Values from experiment

Task: give the experimental result for AlAs (4 K).
Answer: smallest direct gap 3.0 eV

Q: What smallest direct gap has been measured for C (Fd-3m, diamond, 300 K)?
A: 7.4 eV.